Experimental results

Eu(OH)2Cl (1s monoclinic) | measured | unit cell a = 6.16 Å
Ho2HfS5 (orthorhombic) | measured | unit cell a = 11.415 Å, b = 7.204 Å
CuGd3GeS7 (hexagonal) | measured | unit cell a = 9.943 Å
BaH2 (PbCl2 type) | measured | unit cell a = 6.802 Å, b = 4.168 Å, c = 7.859 Å
EuOF (Fm-3m, cubic fluorite, 1073 K) | measured | unit cell a = 5.53 Å
AcF3 (P-3c1, LaF3 type) | measured | unit cell a = 7.41 Å, c = 7.53 Å
RbBO2 | measured | unit cell a = 13.21 Å, c = 7.78 Å
Ba(PO3)2 (β) | measured | unit cell a = 4.51 Å, b = 13.44 Å, c = 8.36 Å
Ca10(PO4)6O (apatite, in vacuum, may retain a little OH, 1123 K) | measured | unit cell a = 9.519 Å, c = 6.978 Å
Sr2ZnGe2OS6 (tetragonal) | measured | unit cell c = 6.198 Å
CsSbClF3 (I-42m) | measured | unit cell a = 9.94 Å, c = 11.61 Å
PrPt0.25Ga3.75 (I4/mmm, BaAl4 type) | measured | unit cell a = 4.322 Å, c = 10.107 Å
GaTe (P63/mmc, GaS type) | measured | unit cell a = 4.06 Å, c = 16.96 Å
KMnO4 (orthorhombic) | measured | unit cell a = 9.108 Å, b = 5.731 Å, c = 7.425 Å
Na13CaMg2Ti4(Si2O7)2(PO4)4O4F2 (sobolevite) | measured | unit cell c = 40.62 Å
Ag2Pb2Pd9S4 (panskyite, tetragonal, natural mineral) | measured | unit cell a = 7.98 Å, c = 9.14 Å
CsH (rock-salt) | measured | unit cell a = 6.389 Å
CrOF3 (P41) | measured | unit cell a = 5.174 Å, c = 8.921 Å
SiO2 (high cristobalite (cubic), 573 K) | measured | unit cell a = 7.13 Å
CuAlO2 (R-3m, delafossite) | measured | unit cell a = 2.86 Å
KNdGeS4 (monoclinic) | measured | unit cell a = 6.57 Å, b = 6.69 Å, c = 8.67 Å
CaZrTi2O7 (zirconolite) | measured | unit cell c = 11.37 Å
KMgF3 (perovskite, cubic or pseudocubic perovskite cell) | measured | unit cell a = 3.973 Å
K3GeS3(OH)(H2O) (triclinic) | measured | unit cell a = 6.684 Å, b = 7.459 Å, c = 10.003 Å